{"formula": "GaP (film, at 600 nm, evaporated layer)", "source": "measured", "refractive index": 3.35}